Experimental results

Researchers measured NaAlSi3O8 (high albite) and found that its melting point is 1120 °C.
Researchers measured ZnS (P63mc, wurtzite) and found that its melting point is 1830 °C.
Researchers measured (XeF2)(XeF4) (solid, 1:1 molecular compound) and found that its melting point is 91 °C.
Researchers measured InMn3I9 (incongruent, metastable phase) and found that its melting point is 335 °C.